Reported measurements

Experiments find that Hf (atomisation enthalpy) has a cohesive energy of 619 kJ/mol.
Experiments find that As (sublimation enthalpy to monatomic gas at 298 K, 298 K) has a cohesive energy of 302 kJ/mol.
Experiment gives Na (atomisation enthalpy at 298 K, 298 K) a cohesive energy of 107 kJ/mol.
Experiments find that Fe (sublimation enthalpy to gaseous atoms) has a cohesive energy of 418 kJ/mol.
Experiment gives Sn (atomisation enthalpy at 298 K, from standard state, 298 K) a cohesive energy of 302 kJ/mol.
Experiment gives Np (atomisation enthalpy at 298 K from standard-state element, 298 K) a cohesive energy of 465 kJ/mol.
Experiments find that Ar (solid, latent heat of sublimation) has a cohesive energy of 7.8 kJ/mol.
Experiment gives Ca (standard enthalpy of atomization, 298 K) a cohesive energy of 178 kJ/mol.
Experiments find that Ti (standard enthalpy of atomization, not 0 K) has a cohesive energy of 470 kJ/mol.
Experiment gives Tl (standard enthalpy of atomisation) a cohesive energy of 182 kJ/mol.
Experiments find that KMnO4 (enthalpy of atomisation at 298.15 K, 298.15 K) has a cohesive energy of 2200 kJ/mol.
Experiment gives Ru (enthalpy of sublimation at 25 C, 298 K) a cohesive energy of 670 kJ/mol.
Experiment gives Ca (sublimation enthalpy at 298 K, 298 K) a cohesive energy of 178 kJ/mol.
Experiments find that Pb (enthalpy of atomization) has a cohesive energy of 196 kJ/mol.
Experiments find that Rh (fcc) has a cohesive energy of 554 kJ/mol.
Experiment gives InSb (F-43m, zincblende, heat of atomization at 298 K, from thermochemical data, 298 K) a cohesive energy of 538 kJ/mol.